Laboratory data

By experiment, one obtains for ZnTe (n=1 exciton energy plus exciton binding energy, cathodoluminescence and reflectivity, 22 K) a band gap of 2.4 eV.
Measurements on C (monolayer, graphene) yield a band gap of 0.0 eV.
Measurements on SrIn2O4 (tunnel structure) yield a band gap of 3.6 eV.
Measurements on Zn3P2 yield a band gap of 1.5 eV.
By experiment, one obtains for Cs2MnGe3S8 (monoclinic) a band gap of 2.9 eV.
Measurements on Na2SrSiS4 (trigonal) yield a band gap of 3.9 eV.
By experiment, one obtains for HgBr2 (end member of Hg(Br,I)2 series) a band gap of 3.5 eV.
Measurements on Ga0.12In0.88P0.77As0.23 (direct, approximate, laser active layer lattice matched to InP, 300 K) yield a band gap of 1.1 eV.
Measurements on Rb2CdBi6Se11 (orthorhombic) yield a band gap of 0.7 eV.
Measurements on InSb (approximate value) yield a band gap of 0.2 eV.
Measurements on AlAs (indirect, X minimum, 298 K) yield a band gap of 2.2 eV.
By experiment, one obtains for HfO2 (gate dielectric) a band gap of 6.0 eV.